Measured properties

## Ta0.08Nb0.08Hf0.28Zr0.28Ti0.28
Lab-measured results
superconducting temperature: 4.59 K

## Nb0.49N0.51 (nitrided wire)
Lab-measured results
superconducting temperature: 15.7 K

## Fe(Se0.5Te0.5) (11, approximate)
Lab-measured results
superconducting temperature: 15.5 K

## GaLa3
Lab-measured results
superconducting temperature: 5.84 K